Values from experiment

AlB12 (polycrystal, α, 300 K) | measured | thermal conductivity 0.04 W/(cm K)
Ge (Fd-3m, diamond, 298 K) | measured | thermal conductivity 0.67 W/(cm K)